Experimental results

As measured, Cd0.5Zn0.5S (film, hexagonal, nanocrystalline, about 2 nm crystallites, single broad peak, along c) is found to have a unit cell of c = 6.438 Å.
UPb3 (Pm-3m, powder, AuCu3 type) was studied experimentally, and its unit cell equals a = 4.79 Å.
As measured, Ta34Nb33Hf8Zr14Ti11 (bcc) is found to have a unit cell of a = 3.36 Å.
As measured, Se (monoclinic) is found to have a unit cell of a = 9.01 Å.
As measured, Tb2TiO5 (powder, orthorhombic, 873 K) is found to have a unit cell of a = 10.449 Å, b = 11.278 Å, c = 3.751 Å.
Na3Sr(PO4)(CO3) (crawfordite) was studied experimentally, and its unit cell equals a = 9.187 Å, b = 6.707 Å, c = 5.279 Å.
As measured, GaSe (P63/mmc, β) is found to have a unit cell of a = 3.75 Å.
As measured, CeSi2 (I41/amd, ThSi2 type) is found to have a unit cell of c = 13.84 Å.